As measured, CuLa3GeS7 (hexagonal) is found to have a unit cell of a = 10.3 Å.
As measured, K2MnCl6 (Fm-3m, powder, K2PtCl6 type) is found to have a unit cell of a = 9.645 Å.
NaCa4(BO3)3 (polycrystal) was studied experimentally, and its unit cell equals a = 10.68 Å, b = 11.286 Å, c = 6.485 Å.
NbB2 (hexagonal) was studied experimentally, and its unit cell equals a = 3.102 Å, c = 3.285 Å.
As measured, Cs3Bi(NO2)6 (J2_1 or related) is found to have a unit cell of a = 11.19 Å.
As measured, KMg3AlSi3O10F2 (fluorophlogopite, 298 K) is found to have a unit cell of a = 5.307 Å, b = 9.195 Å, c = 10.134 Å.
As measured, Bi2Pb0.3Sr2Ca2Cu2.6Co0.4O10.2863 (ceramic, Bi-2223, nominal composition, sample also contains Bi-2212) is found to have a unit cell of a = 5.454 Å, b = 5.465 Å, c = 37.267 Å.
As measured, Ce3Ni2Ge7 (U3Fe2Si7 type) is found to have a unit cell of a = 4.243 Å, b = 25.758 Å, c = 4.289 Å.